Measured properties

compound	monoclinic angle β (lab-measured) [°]
Cs2ZnSn3S8 (α, monoclinic)	94.796
F2 (α, below 45.6 K)	102.17
Sm7O6(BO3)(PO4)2 (monoclinic)	96.96
Fe2Al9Si4O23(OH) (staurolite, 298 K)	90